compound, source, heat capacity [J/(mol K)]
As2O5 (298 K), lab-measured, 116.6
In (298 K), lab-measured, 27.5
"Cu (polycrystal, electrolytic tough pitch, 99.9% min, 293 K)", lab-measured, 24.5
LiOH(H2O), lab-measured, 80
WCl4 (298 K), lab-measured, 129.5
Li2O2 (298 K), lab-measured, 70.67
MgO (298 K), lab-measured, 34.2
Fe3C (298 K), lab-measured, 105.9
BN, lab-measured, 17.6
"CaMg(CO3)2 (dolomite, 293 K)", lab-measured, 162
"KH2PO4 (mean over the temperature range, 290 to 321 K)", lab-measured, 118
Cr2O3 (298.15 K), lab-measured, 120.36
SiC (300 K), lab-measured, 27
H3BO3, lab-measured, 81.34
"SiC (6H, 300 K)", lab-measured, 27.6
CuO (298 K), lab-measured, 44.78
BeI2 (298 K), lab-measured, 68.9
"Cr (bcc, 298 K)", lab-measured, 23.9
Fe (273 K), lab-measured, 24.3
Ag (mean value from 0 C), lab-measured, 25.3
"Cu (oxygen-free copper, 99.92% min, 273 to 373 K)", lab-measured, 24.5
"NaCl (rock salt, 273 K)", lab-measured, 53.8
"GaN (P63mc, wurtzite, 300 K)", lab-measured, 35.3
NbO (300 K), lab-measured, 41.18